In the laboratory, Fe0.8Pd0.2 (polycrystal, for Pd, 1373 to 1523 K) shows an activation energy of diffusion of 68 kcal/mol.
According to lab measurements, ThO2 (Fm-3m, ceramic, fluorite, lattice diffusion, >98% dense, for Pa) has an activation energy of diffusion of 75 kcal/mol.